Laboratory data

Au (from T-cubed law below 20 K, calorimetric) | measured | Debye temperature 164 K
Ag (from low-temperature T^3 heat capacity, calorimetric) | measured | Debye temperature 226 K
Cu (effective bulk value, high-energy LEED limit, diffraction) | measured | Debye temperature 322 K
Yb (calorimetric, 0 K) | measured | Debye temperature 118 K
LiCl (Fm-3m, rocksalt, low-temperature limit, calorimetric) | measured | Debye temperature 429 K
PbSe (0 K) | measured | Debye temperature 156 K
Ar (solid) | measured | Debye temperature 90 K
V (low-temperature limit, calorimetric, 0 K) | measured | Debye temperature 395 K
YAl2 (Fd-3m, MgCu2 type, calorimetric) | measured | Debye temperature 473 K
Ba0.075Sr0.025Yb0.1Co4Sb12 (Im-3, polycrystal, skutterudite, 99.4% dense, elastic, 298 K) | measured | Debye temperature 327 K
InSb (ZnS type) | measured | Debye temperature 228 K
Na (from specific heat between half and 1.5 times theta, calorimetric) | measured | Debye temperature 160 K
Ag (low-temperature limit, calorimetric) | measured | Debye temperature 225 K
Al (Debye function fit to specific heat, calorimetric) | measured | Debye temperature 398 K
Ru (P63/mmc, hcp) | measured | Debye temperature 600 K
Fe (cubic, elastic, 0 K) | measured | Debye temperature 472.44 K